{"formula": "Ho (conical: ferromagnetic c-axis component, helical basal-plane component)", "source": "lab-measured", "magnetic order": "ferromagnetic"}